Bandgap
- IrW₃: 0 eV
- Ir₃Y: 0 eV